Na6Zn(SO4)4(H2O)2 (P-1, to sulphate oxygen, for Zn-O) by measurement -> bond length 2.135 Å
Mg(PO2Cl2)2(POCl3)2 (P-1, P(3)-Cl(8), PO2Cl2 group, for P-Cl) by measurement -> bond length 1.995 Å
NbOBr2 (within metal-metal bonded pair, for Nb-Nb) by measurement -> bond length 3.12 Å
PCl5 (average in PCl4+ tetrahedra, for P-Cl) by measurement -> bond length 1.98 Å
KMgF3 (Pm-3m, cubic perovskite, for K-F) by measurement -> bond length 2.809 Å
Sb2O3 (senarmontite, for Sb-O) by measurement -> bond length 1.98 Å
InSb (four-coordinate structure, for In-Sb) by measurement -> bond length 2.81 Å
LaFe0.93Zn0.07O3 (Pnma, powder, orthorhombic perovskite, Pbnm, Fe/Zn-O2 bond, mixed site, for Fe-O) by measurement -> bond length 2.015 Å
Li2RuF6 (for Ru-F) by measurement -> bond length 1.92 Å
K (for K-K) by measurement -> bond length 4.624 Å
Ni3Se2 (R32, α, heazlewoodite type, for Ni-Se) by measurement -> bond length 2.36 Å
Au (fcc, for Au-Au, 298 K) by measurement -> bond length 2.878 Å
NaH3(SeO3)2 (I (monoclinic), shortest of three Na-O distances, for Na-O, 298 K) by measurement -> bond length 2.407 Å
SO3 (terminal (unshared) oxygen, chain-structure solid form, for S-O) by measurement -> bond length 1.41 Å
V6O11 (Magnéli, metallic phase, V2-V4 sites, metallic phase, for V-V, 298 K) by measurement -> bond length 2.95 Å
MnF2 (P42/mnm, rutile, mean over the coordination polyhedron, for Mn-F) by measurement -> bond length 2.12 Å